Experimental results

As measured, Ba2CdMnFe2F14 (BaMnGaF7 type) is found to have a unit cell of a = 13.81 Å, b = 5.37 Å, c = 14.89 Å.
As measured, MgV2O4 (Fd-3m, spinel) is found to have a unit cell of a = 8.39 Å.